Laboratory data

By experiment, one obtains for TaC a microindentation hardness of 1800 kgf/mm².